CaF2 (for Ar, 1213 to 1593 K) was studied experimentally, and its activation energy of diffusion equals 289.3 kJ/mol.
Ag (for Ag) was studied experimentally, and its activation energy of diffusion equals 188.3 kJ/mol.